Values from experiment

compound	melting point (experimental) [°C]
NbO2 (tetragonal, TiO2 type)	1915
Ag8SiTe6	870
MgF2	1260
CsPbPSe4 (orthorhombic)	612
SiO2 (cristobalite)	1722
HgCl2 (Pnma)	278
Nb2C (incongruent, peritectic)	3080
AuMg3	830
Pt0.697Ir0.303	1885
Na3AlF6	1006
Fe2Zr (Fd-3m, MgCu2 type)	1650
Na3HfF7	863